Laboratory data

Experiments find that PbTi0.48Zr0.52O3 (ceramic, poled, constant stress (free), along a) has a static permittivity of 1180.

Experiment gives Hf0.248Zr0.752TiO4 (ceramic, low-temperature form, at 50.12 kHz, 98% dense) a static permittivity of 42.7.